Laboratory data

Researchers measured NaCl and found that its elastic constant C44 is 13 GPa.
Researchers measured Cu0.926Al0.074 (α, adiabatic, 298 K) and found that its elastic constant C44 is 77 GPa.
Researchers measured Pt and found that its elastic constant C44 is 77 GPa.
Researchers measured Ta and found that its elastic constant C44 is 82.6 GPa.